Values from experiment

Nd (α, 298 K) | experimental | density 7.016 g/cm³
MnS2 (Pa-3, hauerite (pyrite type), natural mineral, specific gravity) | experimental | density 3.49 g/cm³